Reported measurements

[measured] Al2O3 (ceramic, 1500 K): linear thermal expansion coefficient = 10 10⁻⁶/K
[measured] Al2O3 (along c, 1873 K): linear thermal expansion coefficient = 11 10⁻⁶/K